Experimental results

[experimental] Pb (enthalpy of atomization at 300 K, 300 K): cohesive energy = 47 kcal/mol
[experimental] AgCl: cohesive energy = 127 kcal/mol
[experimental] Rb (enthalpy of atomization at 298 K, 298 K): cohesive energy = 20 kcal/mol
[experimental] Ag (enthalpy of atomisation at 298 K, not 0 K, 298.15 K): cohesive energy = 68 kcal/mol
[experimental] LiCl: cohesive energy = 165 kcal/mol
[experimental] Tl (heat of atomization at 25 C, 298 K): cohesive energy = 43 kcal/mol
[experimental] Ta (sublimation enthalpy to monatomic gas at 298 K, 298 K): cohesive energy = 187 kcal/mol
[experimental] K (sublimation enthalpy at 298 K, 298 K): cohesive energy = 22 kcal/mol
[experimental] Li (298 K): cohesive energy = 38 kcal/mol
[experimental] Pb (298 K): cohesive energy = 46 kcal/mol
[experimental] Cs (bcc, enthalpy of atomization at 298 K, 298 K): cohesive energy = 19 kcal/mol
[experimental] Be (heat of sublimation): cohesive energy = 77 kcal/mol
[experimental] Be (heat of sublimation at room temperature, 298 K): cohesive energy = 75 kcal/mol
[experimental] Tl (heat of sublimation to monatomic gas at 298 K, 298 K): cohesive energy = 43 kcal/mol
[experimental] Os (sublimation enthalpy at 298 K, 298 K): cohesive energy = 189 kcal/mol
[experimental] Ge (Fd-3m, diamond, heat of sublimation): cohesive energy = 90 kcal/mol